Values from experiment

[measured] PbSe (clausthalite, 298 K): linear thermal expansion coefficient = 20 10⁻⁶/K
[measured] HfO2 (298 to 573 K): linear thermal expansion coefficient = 7 10⁻⁶/K
[measured] TiC (ceramic, 298 to 2273 K): linear thermal expansion coefficient = 8.9 10⁻⁶/K
[measured] CuAu (ordered, face-centred tetragonal, 293 K): linear thermal expansion coefficient = 13.3 10⁻⁶/K
[measured] Ge (mean linear, 273 to 373 K): linear thermal expansion coefficient = 6 10⁻⁶/K
[measured] LiAlSiO4 (in the basal plane, 1073 K): linear thermal expansion coefficient = 8.2 10⁻⁶/K
[measured] Cu (298 to 873 K): linear thermal expansion coefficient = 18.8 10⁻⁶/K
[measured] TiO2 (P42/mnm, ceramic, rutile): linear thermal expansion coefficient = 9.2 10⁻⁶/K
[measured] Pt0.9Ir0.1 (one-tenth iridium, 313 K): linear thermal expansion coefficient = 8.84 10⁻⁶/K
[measured] KNaCaTh(Si8O20) (tetragonal, along a, 298 K): linear thermal expansion coefficient = 1.7 10⁻⁶/K
[measured] P (white, 293 K): linear thermal expansion coefficient = 126 10⁻⁶/K
[measured] KH2AsO4 (KDP type, along a, 300 to 420 K): linear thermal expansion coefficient = 24.9 10⁻⁶/K
[measured] Be (polycrystal, extruded and annealed, perpendicular to extrusion axis, approximate): linear thermal expansion coefficient = 11.6 10⁻⁶/K
[measured] NaI: linear thermal expansion coefficient = 48 10⁻⁶/K
[measured] Yb2W3O12 (orthorhombic, along c, 323 to 973 K): linear thermal expansion coefficient = -7.01 10⁻⁶/K
[measured] MgCO3 (magnesite): linear thermal expansion coefficient = 11 10⁻⁶/K
[measured] Zr (P63/mmc, polycrystal, α, hcp, randomly oriented grains, 293 K): linear thermal expansion coefficient = 5.85 10⁻⁶/K
[measured] Y (along a): linear thermal expansion coefficient = 6 10⁻⁶/K
[measured] Sr (fcc, 200 K): linear thermal expansion coefficient = 22.1 10⁻⁶/K
[measured] Si3N4 (ceramic, hot-pressed, fully dense, 293 to 1273 K): linear thermal expansion coefficient = 2.5 10⁻⁶/K
[measured] SiC (ceramic, liquid-phase-sintered): linear thermal expansion coefficient = 5.1 10⁻⁶/K
[measured] Zn (along a, 100 K): linear thermal expansion coefficient = 3.9 10⁻⁶/K
[measured] Ni: linear thermal expansion coefficient = 12.4 10⁻⁶/K
[measured] KNO3 (Pnma, aragonite type, mean, one-third of volume expansion): linear thermal expansion coefficient = 60 10⁻⁶/K
[measured] CaF2 (cubic): linear thermal expansion coefficient = 18.38 10⁻⁶/K
[measured] Ca0.5Sr0.5Zr4P6O24 (298 to 1073 K): linear thermal expansion coefficient = 2.1 10⁻⁶/K
[measured] W (Im-3m, bcc): linear thermal expansion coefficient = 4.59 10⁻⁶/K
[measured] Ta (3272 K): linear thermal expansion coefficient = 10.97 10⁻⁶/K
[measured] ZrO2 (mean up to 1000 C, approximate): linear thermal expansion coefficient = 7.2 10⁻⁶/K
[measured] AlPO4 (α-berlinite, undoped, along c): linear thermal expansion coefficient = 10.68 10⁻⁶/K
[measured] SrTiO3: linear thermal expansion coefficient = 9.4 10⁻⁶/K
[measured] Sr3B2SiO8 (powder, along c, 298 K): linear thermal expansion coefficient = 13.9 10⁻⁶/K